Laboratory data

Ca0.65La0.35F2.35 (Fm-3m, fluorite) | measured | unit cell a = 5.65 Å
CaHg3 (P63/mmc, Mg3Cd type) | measured | unit cell a = 6.63 Å, c = 5.02 Å
Al2Si4O10(OH)2 (pyrophyllite, monoclinic) | measured | unit cell a = 5.15 Å, b = 8.92 Å
FeAs2 (loellingite, 298 K) | measured | unit cell c = 2.88 Å